{"formula": "CaCuSi4O10 (P4/ncc, cuprorivaite)", "source": "lab-measured", "unit cell": "a = 7.3 Å, c = 15.12 Å"}
{"formula": "BeS (F-43m, zincblende)", "source": "lab-measured", "unit cell": "a = 4.853 Å"}
{"formula": "ZrSe3 (monoclinic, ZrSe3 type A, first setting, unique axis c along chains)", "source": "lab-measured", "unit cell": "a = 5.411 Å, c = 3.749 Å"}
{"formula": "B4C (R-3m, rhombohedral)", "source": "lab-measured", "unit cell": "a = 5.598 Å, c = 12.12 Å"}